Measured properties

compound & method & monoclinic angle β [°] \\
\hline
Ag3Pb6Sb11S24 (ramdohrite, monoclinic) & experiment & 90 \\
Pu (β, 423 K) & experiment & 93 \\
BaCa(CO3)2 (barytocalcite) & experiment & 106 \\
Y0.95Tb0.05Ta0.4Nb0.6O4 (powder, M monoclinic (fergusonite)) & experiment & 139 \\
Na2Mn5FeAl(PO4)6 (bobfergusonite) & experiment & 97 \\
ThTa2O7 & experiment & 96 \\
K8Os2O2(SO4)6(H2O)4 & experiment & 95 \\
ZrSe3 & experiment & 98 \\
Mg2As2O7 (powder, thortveitite type) & experiment & 104 \\
RbYbP2O7 (NaFeP2O7 (I) type) & experiment & 105 \\
TiS3 (monoclinic) & experiment & 98 \\
Ca0.645Sr0.355C2O4(H2O) (powder, whewellite) & experiment & 110 \\
ZnWO4 (Cr3+-doped) & experiment & 91 \\
KAuBr4(H2O)2 (H4_19 type) & experiment & 94 \\
Li2ZnGeSe4 (monoclinic) & experiment & 90 \\
Lu2SiO5 (Ce-doped, 298 K) & experiment & 122 \\
Pb7Bi4Se13 (monoclinic, 100 K) & experiment & 98 \\
K0.33MoO3 (monoclinic red bronze) & experiment & 92 \\
Pt5Se4 & experiment & 102 \\
Na0.60CoO2 (powder, monoclinic, AABBCC oxygen packing) & experiment & 106 \\
Pr2(WO4)3 & experiment & 110 \\
SmFeO3 (distorted perovskite, pseudo-monoclinic perovskite subcell; true cell orthorhombic) & experiment & 92 \\
CoSi2Se4 (monoclinic) & experiment & 92 \\
WCl5 & experiment & 96 \\
CaB6O10(H2O)4 (nobleite) & experiment & 112 \\
Cs4Sn2Te7 (monoclinic) & experiment & 106 \\
Na2Mg3Fe2Si8O22(OH)2 (magnesioriebeckite) & experiment & 104 \\
OsAsSe (arsenopyrite type, 298 K) & experiment & 112 \\
Tl8GeTe5 (monoclinic) & experiment & 124 \\
Mn3(PO4)2(OH)2(H2O)4 (bermanite) & experiment & 110 \\
K3Er(SO4)3 (powder, structure type 2, monoclinic) & experiment & 111 \\
Al2Si2O5(OH)4 (dickite, monoclinic) & experiment & 104 \\